| formula | band gap [eV], measured |
|---|---|
| GaAs (300 K) | 1.4 |
| CdGa2Se4 (I-4, thiogallate type (defect chalcopyrite)) | 2.2 |
| GaSb (n-type) | 0.8 |
| Tl2Ga2SnSe6 (tetragonal) | 2.1 |